- SiC (ceramic, β, sintered with B and C additives): linear thermal expansion coefficient (measured) 4.4 10⁻⁶/K
- Ni (293 K): linear thermal expansion coefficient (measured) 12.8 10⁻⁶/K
- Fe (γ, 1200 K): linear thermal expansion coefficient (measured) 24 10⁻⁶/K
- WC (mean coefficient, along c, 278 K): linear thermal expansion coefficient (measured) 7.38 10⁻⁶/K
- ZnSe (F-43m, zincblende, Cr2+-doped laser crystal, 293 to 443 K): linear thermal expansion coefficient (measured) 7.37 10⁻⁶/K
- Cu0.632Ni0.368 (well-annealed, provisional evaluated values, 500 K): linear thermal expansion coefficient (measured) 17.4 10⁻⁶/K
- Y3Al5O12 (Ia-3d, garnet, Nd-doped): linear thermal expansion coefficient (measured) 6.9 10⁻⁶/K
- I (average over axes, 150 K): linear thermal expansion coefficient (measured) 65 10⁻⁶/K
- U (α, along a, 500 K): linear thermal expansion coefficient (measured) 28 10⁻⁶/K
- Ge (273 to 373 K): linear thermal expansion coefficient (measured) 5.19 10⁻⁶/K
- Pb (superconducting state, 4 K): linear thermal expansion coefficient (measured) 0.079 10⁻⁶/K
- WC (P-6m2, α-WC, along a): linear thermal expansion coefficient (measured) 6.7 10⁻⁶/K
- Cd (590 K): linear thermal expansion coefficient (measured) 40 10⁻⁶/K
- SiC (F-43m, 3C, 300 K): linear thermal expansion coefficient (measured) 3.2 10⁻⁶/K
- W: linear thermal expansion coefficient (measured) 4.2 10⁻⁶/K
- Fe (298 K): linear thermal expansion coefficient (measured) 11.8 10⁻⁶/K
- Pt0.892Rh0.108 (composition converted from wt%, 273 to 983 K): linear thermal expansion coefficient (measured) 10.7 10⁻⁶/K
- CaZr4P6O24 (along a): linear thermal expansion coefficient (measured) -5.1 10⁻⁶/K
- Bi2Sr2Ca2Cu3O10 (2223, tetragonal): linear thermal expansion coefficient (measured) 12 10⁻⁶/K
- BaTi4O9 (ceramic): linear thermal expansion coefficient (measured) 9.1 10⁻⁶/K
- Cu (373 K): linear thermal expansion coefficient (measured) 16.6 10⁻⁶/K
- Sc2O3 (Ia-3, C-type rare earth, common value for Eu2O3 and Sc2O3, 701 to 1473 K): linear thermal expansion coefficient (measured) 9.7 10⁻⁶/K
- ZnS (300 K): linear thermal expansion coefficient (measured) 6.4 10⁻⁶/K
- Si (1500 K): linear thermal expansion coefficient (measured) 4.7 10⁻⁶/K